Experimental results

| compound | static permittivity, experimental |
|---|---|
| SnO2 (ceramic) | 9 |
| Na2B4O7(H2O)10 (borax) | 6.55 |
| Li2Mg3TiO6 (ceramic, microwave frequency, undoped, somewhat porous ceramic) | 13.61 |
| SiO2 (quartz, along a) | 4.49 |
| KTaO3 (Pm-3m, cubic perovskite, at 1 MHz) | 243 |
| BaNiF4 (at 100 MHz, along b, 298 K) | 14 |
| Ba3MgNb1.75Sb0.25O9 (ceramic, at 5.6 GHz) | 25 |
| RbH2AsO4 (clamped (constant strain), in the basal plane) | 39 |
| Ba0.5Sr0.5TiO3 (film, at 100 kHz, film deposited at 50% OMR (oxygen mixing ratio), 298 K) | 375 |
| Si (high resistivity) | 12 |
| Bi0.47Na0.47Ba0.06TiO3 (ceramic, Ce-doped, along poling axis, constant stress) | 914 |
| NH4H2PO4 (in the basal plane, 294.5 K) | 57.1 |